Po (standard sublimation enthalpy, 298 K) | measured | cohesive energy 147 kJ/mol
Tc (enthalpy of atomisation at 298.15 K, 298 K) | measured | cohesive energy 661 kJ/mol
Al (enthalpy of atomization from standard state, 298 K) | measured | cohesive energy 326 kJ/mol
Mg (P63/mmc, hcp, heat of sublimation at 25 C, 298 K) | measured | cohesive energy 146 kJ/mol
Pa (standard enthalpy of atomization) | measured | cohesive energy 563 kJ/mol
Cu (standard enthalpy of vaporization to monatomic gas at 298 K, 298 K) | measured | cohesive energy 338 kJ/mol
Zn (enthalpy of atomization at 298 K, 298 K) | measured | cohesive energy 131 kJ/mol
Rh (heat of sublimation, 298 K) | measured | cohesive energy 558 kJ/mol
Co (enthalpy of atomization at 298 K, 298 K) | measured | cohesive energy 427 kJ/mol
Ar (solid, enthalpy of sublimation at melting point) | measured | cohesive energy 7.5 kJ/mol
S (enthalpy of atomization from standard state, 298 K) | measured | cohesive energy 279 kJ/mol
PbS (standard enthalpy of atomisation at 298 K, 298 K) | measured | cohesive energy 574 kJ/mol